As measured, ZrCr2H3.8 (2p3/2, relative to Fermi level, for Cr) is found to have a core-level binding energy of 574.3 eV.
As measured, ZnO (zincite, O 1s, for O) is found to have a core-level binding energy of 530 eV.
As measured, Sb (4d3/2, for Sb) is found to have a core-level binding energy of 33.4 eV.
As measured, (ZrO2)92(Y2O3)7.8(Tb4O7)0.2 (Fm-3m, cubic (c-ZrO2), 1s, higher-energy of two peaks, before annealing, for O) is found to have a core-level binding energy of 531.8 eV.
As measured, Sm2SrAl2O7 (powder, 1s, component assigned to Al-O bonds, for O) is found to have a core-level binding energy of 528.19 eV.
H2PtCl6 (4f, for Pt) was studied experimentally, and its core-level binding energy equals 75.6 eV.
As measured, K2PtCl4 (4f7/2, for Pt) is found to have a core-level binding energy of 73.4 eV.
As measured, Dy2O3 (3d3/2, for Dy) is found to have a core-level binding energy of 1332 eV.
As measured, Ba(OH)2 (3d5/2, for Ba) is found to have a core-level binding energy of 779.5 eV.
As measured, Cu2Mo3O10 (2p3/2, for Cu) is found to have a core-level binding energy of 932 eV.
SrTiO3 (film, 3d5/2, shell on GaAs nanowires, for Sr, 298 K) was studied experimentally, and its core-level binding energy equals 133.2 eV.
As measured, BaF2 (F 1s, for F) is found to have a core-level binding energy of 684.5 eV.
Na (L1, for Na) was studied experimentally, and its core-level binding energy equals 63 eV.
CdO (3d5/2, standard, for Cd) was studied experimentally, and its core-level binding energy equals 405.2 eV.
C (monolayer, graphene, C 1s, on Ni(111), top-fcc domains, lower component of doublet, for C) was studied experimentally, and its core-level binding energy equals 284.5 eV.
Lu (5s, for Lu) was studied experimentally, and its core-level binding energy equals 57 eV.